Reported measurements

formula & method & heat capacity [J/(mol K)] \\
\hline
In2Te3 (298.15 K) & experiment & 123.4 \\
W (mean over range, 273 to 373 K) & experiment & 25.4 \\